Values from experiment

[measured] TiO1.12 (NaCl-related): unit cell = a = 4.176 Å
[measured] Ge (Fd-3m, diamond, 298 K): unit cell = a = 5.658 Å